Experimental results

composition	activation energy of diffusion (measured) [eV]
Si (interstitial Cr, for Cr, 300 to 673 K)	0.79
Hf (α (hcp), self-diffusion, first of two listed values, for Hf)	3.84
GaAs (furnace anneal, S vapor source, for S, 1223 to 1473 K)	2.6
LiNbO3 (congruent composition, 48.6 mol% Li2O, for Ti)	2.15
Si (interstitial oxygen, migration energy, for O)	2.44
Ge (interstitial diffusion, for Cu, 1023 to 1173 K)	0.18
Al2O3 (α, attributed to intrinsic diffusion, for O)	6.59
Zr (Im-3m, β, bcc, for Zr, 1373 to 1773 K)	1.3053
InP (vacancy-assisted, for In)	3.9
ZnS (for Cu, 743 to 1023 K)	0.79
LuH0.12 (H migration during short-range ordering after quench, for H, 135 to 170 K)	0.428
Ge (low dopant concentration, for In)	3.03
SiO2 (for As)	4.9
Ge (diamond, self-diffusion, for Ge)	3.1
GaAs (out-diffusion from Cr-doped semi-insulating substrate, capless anneal, for Cr)	3.4
Ga0.47In0.53As (film, lattice matched to InP, delta-doped, during MBE growth, concentration-dependent diffusion, for Be, 673 to 803 K)	1.1